Measured properties

[experimental] Pr (β, bcc): melting point = 935 °C
[experimental] Si: melting point = 1410 °C
[experimental] Cr23C6: melting point = 1580 °C
[experimental] TaC: melting point = 3870 °C
[experimental] NaNO3 (soda niter): melting point = 306 °C
[experimental] Ni(NO3)2(H2O)4 (congruent, in metastable region): melting point = 93 °C
[experimental] K2Bi6.4Sb1.6Se13: melting point = 674 °C
[experimental] USi (Pnma, FeB type, incongruent, forms peritectically): melting point = 1570 °C
[experimental] MnB2: melting point = 1990 °C
[experimental] VSi2: melting point = 1700 °C
[experimental] NbC: melting point = 3610 °C
[experimental] AgGaGeS4 (orthorhombic, congruent, under equilibrium vapor pressure): melting point = 848 °C
[experimental] NOCl (solid): melting point = -61 °C
[experimental] Ga3As4Se9 (incongruent): melting point = 600 °C
[experimental] Yb: melting point = 800 °C
[experimental] KGd(WO4)2 (low-temperature phase forms only below the melting point): melting point = 1080 °C